Q: What Young's modulus has been measured for Ni (annealed, 99.9% Ni)?
A: 200 GPa.

Q: What Young's modulus has been measured for Ir (298 K)?
A: 526 GPa.

Task: give the experimental result for Ag.
Answer: Young's modulus 82 GPa

Q: What Young's modulus has been measured for Fe (approximate representative value)?
A: 210 GPa.

Q: What Young's modulus has been measured for BaAl2Si2O8 (ceramic, celsian, flexural modulus, 811 K)?
A: 102 GPa.

Task: give the experimental result for Mn0.524Zn0.389Fe2.12O4 (polycrystal, apparent density 4.93 g/cm3).
Answer: Young's modulus 164 GPa

Task: give the experimental result for PbTe (Fm-3m, altaite).
Answer: Young's modulus 49 GPa

Q: What Young's modulus has been measured for Y (275 K)?
A: 64 GPa.

Task: give the experimental result for MoS2 (monolayer, suspended monolayer, 0.65 nm thick, in the basal plane).
Answer: Young's modulus 270 GPa

Q: What Young's modulus has been measured for Bi0.5Sb1.5Te3 (polycrystal, ball milled, spark plasma sintered, grain size about 63 um)?
A: 45 GPa.

Task: give the experimental result for Si ((100) face, nanoindentation, 298 K).
Answer: Young's modulus 172 GPa

Task: give the experimental result for SiO2 (amorphous, 1369 K).
Answer: Young's modulus 81 GPa

Q: What Young's modulus has been measured for Re?
A: 483 GPa.

Q: What Young's modulus has been measured for Nb (polycrystal, bcc, 99.97 wt% pure, recrystallized)?
A: 103 GPa.

Task: give the experimental result for Al.
Answer: Young's modulus 68 GPa

Q: What Young's modulus has been measured for NaF (polycrystal, cubic, isotropic average from single-crystal data, 293 K)?
A: 77 GPa.

Q: What Young's modulus has been measured for Nb (Im-3m, bcc)?
A: 110 GPa.

Task: give the experimental result for TlBr (Pm-3m).
Answer: Young's modulus 23 GPa

Task: give the experimental result for Gd (polycrystal, 298 K).
Answer: Young's modulus 56 GPa

Q: What Young's modulus has been measured for H2O (polycrystal, ice, columnar S2 ice, perpendicular to long direction of grains, 268 K)?
A: 9.9 GPa.

Task: give the experimental result for SiO2 (CHA zeolite, microporous zeolite).
Answer: Young's modulus 49 GPa

Task: give the experimental result for Be (commercial grade S-200F).
Answer: Young's modulus 303 GPa

Task: give the experimental result for Hf11Cr11Ti11V11Zr11N45 (Fm-3m, film, NaCl type fcc, deposited at -100 V bias).
Answer: Young's modulus 305 GPa

Task: give the experimental result for Th.
Answer: Young's modulus 73 GPa